Measured properties

Experiments find that TmVO3 (distorted perovskite, for Tm, 4.2 K) has an ordered moment of 3 μB.
Experiment gives NiCr2S4 (monoclinic, for Cr) an ordered moment of 2 μB.
Experiment gives Mn4N (Pm-3m, powder, corner Mn site, collinear model, for Mn, 77 K) an ordered moment of 3.85 μB.
Experiment gives Cu3(CO3)2(OH)2 (P21, azurite, dimer Cu site, for Cu) an ordered moment of 0.26 μB.
Experiments find that FeCl3 (R-3, for Fe, 4.2 K) has an ordered moment of 4.3 μB.
Experiment gives Ba5Co5FO13 (10H, central octahedral Co3+ site, approximate, for Co) an ordered moment of 0.24 μB.
Experiment gives Ni2MnGa (for Mn, 100 K) an ordered moment of 2.8 μB.
Experiment gives La2CuO4 (powder, orthorhombic distorted K2NiF4 type, sample with Neel temperature 220 K, for Cu, 10 K) an ordered moment of 0.48 μB.
Experiment gives Ho2Fe14BH3.1 (4f site, R13, for Ho, 20 K) an ordered moment of 10.2 μB.
Experiments find that CrNb4S8 (P63/mmc, for Cr, 4.2 K) has an ordered moment of 1.5 μB.
Experiment gives Fe2.75Cr0.25Al0.5Si0.5 (Fm-3m, powder, DO3, Fe on (A,C) sites, nominal composition, for Fe, 10 K) an ordered moment of 1.45 μB.
Experiment gives Er3Cu4Si4 (Immm, powder, Gd3Cu4Ge4 type, Er 2d site, for Er, 0.34 K) an ordered moment of 8.7 μB.
Experiments find that HoIn3 (Pm-3m, for Ho, 4.2 K) has an ordered moment of 9 μB.
Experiment gives Mn3Pd5 (Cmmm, powder, orthorhombic, antiparallel to resultant Mn moment, for Pd) an ordered moment of 0.15 μB.
Experiment gives MnAu4 (for Mn) an ordered moment of 4.15 μB.
Experiments find that Tb0.64Y0.36Sb (for Tb, 0 K) has an ordered moment of 7.07 μB.
Experiment gives CoO (rock salt, for Co) an ordered moment of 3.7 μB.
Experiment gives Cr2O3 (R-3c, corundum, for Cr) an ordered moment of 2.8 μB.
Experiments find that Rb2FeF5 (extrapolated to 0 K, for Fe, 0 K) has an ordered moment of 3.5 μB.
Experiment gives UO2 (for U) an ordered moment of 1.8 μB.
Experiment gives Tb4La (R-3m, for Tb) an ordered moment of 6.8 μB.
Experiments find that Mn1.09Sb (for Mn) has an ordered moment of 3.45 μB.
Experiment gives CeAl2Ga2 (for Ce) an ordered moment of 1.2 μB.
Experiments find that ErCo2Ge2 (for Er) has an ordered moment of 7.32 μB.